Values from experiment

[experimental] GaN (film, donor, N site, assignment to O tentative, extrapolated from 1s-2p line, for O, 10 K): defect level below the conduction band = 35.5 meV
[experimental] Si (donor, ground state 1s(A1), for Bi): defect level below the conduction band = 70.98 meV
[experimental] GaAs (donor, Ga site, for Ge): defect level below the conduction band = 6.08 meV
[experimental] Si (neutral substitutional double donor, 1s(A1) ground state, for S): defect level below the conduction band = 318.2 meV
[experimental] Si (double donor, 0/+, for thermal donor A): defect level below the conduction band = 69.1 meV
[experimental] Si (donor, Er-related defect, thermal activation energy of photocurrent, for Er): defect level below the conduction band = 170 meV
[experimental] TiO2 (P42/mnm, polycrystal, rutile, for Ti interstitial): defect level below the conduction band = 500 meV
[experimental] SiC (R3m, 15R, donor, shallowest site, for N): defect level below the conduction band = 49.3 meV
[experimental] GaAs (shallow donor, 1s ground state, for S): defect level below the conduction band = 6.1 meV
[experimental] GaP (donor, O on P site, low temperature, 1s(A1)-2p± line plus effective-mass 2p± binding energy, for O): defect level below the conduction band = 898 meV
[experimental] ZnS (donor, for I): defect level below the conduction band = 140 meV
[experimental] GaP (donor, for O): defect level below the conduction band = 900 meV